Values from experiment

CdSe (hexagonal, along c, 293 K) | lab-measured | longitudinal speed of sound 3.856 km/s
Si3N4 | lab-measured | longitudinal speed of sound 11 km/s
Al2O3 (R-3c, polycrystal, α-corundum structure, bulk density 3.987 g/cm3) | lab-measured | longitudinal speed of sound 10.8 km/s
LiI (298 K) | lab-measured | longitudinal speed of sound 2.85 km/s